Laboratory data

formula	thermal conductivity (measured) [W/(m K)]
Cu (average over an unstated temperature range, not a room-temperature value)	414.1